Na2O (cubic, 298 K) | measured | standard entropy 75.1 J/(mol K)
Cu (298 K) | measured | standard entropy 33.2 J/(mol K)
Ir (Fm-3m, fcc, 298 K) | measured | standard entropy 36.4 J/(mol K)
NiTi2 (298 K) | measured | standard entropy 83.6 J/(mol K)